Values from experiment

compound & method & formation enthalpy [kJ/mol] \\
\hline
CoP3 (Im-3, CoAs3 type, from red phosphorus) & experiment & -217.6 \\